Laboratory data

| compound | Debye temperature [K], measured |
|---|---|
| RbC8 (from in-plane resistivity, approximate Bloch-Gruneisen behaviour, in the basal plane, resistivity) | 296 |
| VSi2 (calorimetric) | 665 |
| Y3Ga5O12 (garnet) | 584.5 |
| Al (at T about half the Debye temperature, calorimetric) | 385 |
| Bi (rhombohedral, calorimetric, 298 K) | 116 |
| Li (Debye fit to heat capacity where Cv is about half the Dulong-Petit value, calorimetric) | 400 |
| SmS (Fm-3m, NaCl structure, elastic) | 268 |
| FeRh(CN)6 (diffraction) | 274 |
| Cs (low-temperature limit, from T^3 specific heat, calorimetric) | 38 |
| Ar (solid, low-temperature limit, from T^3 heat capacity, calorimetric) | 92 |
| V (Im-3m, bcc, approximate, calorimetric) | 360 |
| Ag (low temperature, calorimetric) | 229 |
| Ag (Fm-3m, fcc, calorimetric) | 220 |
| Eu0.1Co4Sb12 (filled skutterudite, nominal filling, 7.9% void occupancy found, diffraction) | 266 |
| In (from liquid-helium-range heat capacity, calorimetric) | 108 |
| Fe80Co10Zr10 (amorphous, calorimetric) | 309 |
| Sr (low-temperature limit, calorimetric) | 147 |
| CsI | 124 |
| Cr2O3 (measured at about half the Debye temperature) | 600 |
| I (fit over the temperature range, calorimetric, 22 to 298 K) | 106 |
| Ge (Fd-3m, diamond, 297 K) | 290 |
| ZrNi2Ga (Heusler, calorimetric) | 300 |
| GdCo12B6 (fit over 80-250 K, calorimetric) | 480 |
| Ge (doped with 5.4e19 cm-3 Ga) | 362 |
| Mo0.5Re0.5 (β (bcc), calorimetric) | 320 |
| Ag (calculated from measured elastic constants, elastic) | 216 |
| TiO2 (300 K) | 557 |
| Ni21Zr8 (Ni21Zr8 type) | 351 |
| V2O3 (R-3c, α-Al2O3 type (trigonal), from Hill average moduli, elastic, 273 K) | 621.3 |
| Cu (fitted where Cv is about half the Dulong-Petit value, calorimetric) | 315 |
| ZnS (elastic) | 309 |
| CdS (approximate high-temperature limit, calorimetric) | 365 |